Reported measurements

Q: What unit cell has been measured for PuFe2 (Fd-3m, Cu2Mg type, Pu-rich)?
A: a = 7.191 Å.

Task: give the experimental result for BaNa2Nb5O14F (tetragonal bronze).
Answer: unit cell a = 12.403 Å, c = 3.926 Å

Q: What unit cell has been measured for SiC (P63mc, 6H, 300 K)?
A: a = 3.081 Å, c = 15.079 Å.

Q: What unit cell has been measured for Tm3Co11B4 (P6/mmm, Ce3Co11B4 type, 298 K)?
A: a = 5.01 Å.

Q: What unit cell has been measured for SrFe12O19 (P63/mmc, magnetoplumbite, along c, 298 K)?
A: c = 23.1 Å.

Q: What unit cell has been measured for LaCl3 (hexagonal)?
A: a = 7.48 Å, c = 4.36 Å.

Q: What unit cell has been measured for ZnCr2S4 (Fd-3m, spinel)?
A: a = 9.986 Å.

Task: give the experimental result for LaC2.
Answer: unit cell a = 3.939 Å, c = 6.579 Å

Task: give the experimental result for Sn9.52Bi10.96Se26 (monoclinic).
Answer: unit cell a = 13.847 Å, b = 4.196 Å, c = 23.099 Å

Task: give the experimental result for NaGe2N3 (wurtzite-related).
Answer: unit cell a = 9.866 Å, b = 5.782 Å, c = 5.122 Å

Task: give the experimental result for Nb3Al (Pm-3n, A15).
Answer: unit cell a = 5.19 Å

Q: What unit cell has been measured for Cs (bcc)?
A: a = 6.08 Å.

Task: give the experimental result for Pd5Sb2 (stibiopalladinite, hexagonal).
Answer: unit cell a = 7.59 Å, c = 28.11 Å

Q: What unit cell has been measured for GeS2 (oF72)?
A: a = 11.68 Å, b = 22.39 Å, c = 6.87 Å.

Task: give the experimental result for Ga5Mn2 (P4/mbm, κ, Hg5Mn2 type).
Answer: unit cell a = 8.8 Å, c = 2.69 Å

Q: What unit cell has been measured for NaFe6(PO4)4(OH)6(H2O)2 (natrodufrénite)?
A: a = 25.83 Å, b = 5.15 Å, c = 13.772 Å.